When CdS (hexagonal, direct, approximate, 300 K) is measured, the band gap is 2.4 eV.